[experimental] VC0.8 (film, 50 g load): Vickers hardness = 1920 kgf/mm²
[experimental] Ta0.98W0.02 (polycrystal, HV1, wire annealed 1140 °C 35 min): Vickers hardness = 167 kgf/mm²
[experimental] Cr0.99Rh0.01 (as-cast, approximate): Vickers hardness = 220 kgf/mm²
[experimental] BiTe (P-3m1, tsumoite, 100 g load): Vickers hardness = 59 kgf/mm²